Laboratory data

composition, source, formation enthalpy [kcal/mol]
GdH2 (298 K), experimental, -46
"NOClO4 (solid, 298 K)", experimental, -37
Ca(H2PO4)2 (298 K), experimental, -744
"Nd2(SeO3)3(H2O)8 (amorphous, 298 K)", experimental, -1230
Ga2O (298 K), experimental, -85
"CaCl2 (hydrophilite, 298 K)", experimental, -190
RbH (298 K), experimental, -12
HAuCl4(H2O)3 (298 K), experimental, -279